Reported measurements

- ZnS (Ag- or Cu-activated phosphor): density (experimental) 4.1 g/cm³
- CdGa2O4 (Fd-3m, spinel): density (experimental) 6.62 g/cm³
- ZnMn2O4 (hetaerolite, tetragonal, specific gravity of mineral): density (experimental) 5.18 g/cm³
- Nd: density (experimental) 7.02 g/cm³
- Pr (Im-3m, β, bcc, 1094 K): density (experimental) 6.64 g/cm³
- P (white, α): density (experimental) 1.82 g/cm³
- Zn3(AsO4)2(H2O)8: density (experimental) 3.309 g/cm³
- WTe2: density (experimental) 9.4 g/cm³